Measured properties

Task: give the experimental result for Al2O3 (in the basal plane, 1873 K).
Answer: thermal conductivity 7 W/(m K)

Q: What thermal conductivity has been measured for Al2O3 (ceramic, 99.9% pure, translucent, 373 K)?
A: 29.3 W/(m K).

Q: What thermal conductivity has been measured for C (diamond)?
A: 2600 W/(m K).

Task: give the experimental result for Tb (298 K).
Answer: thermal conductivity 11.1 W/(m K)

Task: give the experimental result for Ca5(PO4)3F (P63/m, apatite, Nd-doped, in the basal plane).
Answer: thermal conductivity 2.4 W/(m K)

Q: What thermal conductivity has been measured for MgAl2O4 (spinel, 300 K)?
A: 14.6 W/(m K).

Task: give the experimental result for LiYb0.05Y0.95F4 (along c, 101 K).
Answer: thermal conductivity 13.7 W/(m K)

Q: What thermal conductivity has been measured for Zr0.5Hf0.5NiSn0.99Sb0.01 (polycrystal, half-Heusler, total, approximate, 298 K)?
A: 6 W/(m K).

Q: What thermal conductivity has been measured for KAlSi3O8 (orthoclase, average over directions)?
A: 2.32 W/(m K).

Task: give the experimental result for Ge (873 K).
Answer: thermal conductivity 17 W/(m K)

Task: give the experimental result for C (P63/mmc, graphite, in the basal plane).
Answer: thermal conductivity 2000 W/(m K)

Q: What thermal conductivity has been measured for Cu (77 K)?
A: 600 W/(m K).

Q: What thermal conductivity has been measured for Nb (Im-3m, bcc, 100 K)?
A: 55.2 W/(m K).

Q: What thermal conductivity has been measured for Ce (Fm-3m, fcc)?
A: 13 W/(m K).

Q: What thermal conductivity has been measured for Al (commercial purity 2S)?
A: 222 W/(m K).

Q: What thermal conductivity has been measured for Al2O3 (ceramic, 1500 K)?
A: 5.4 W/(m K).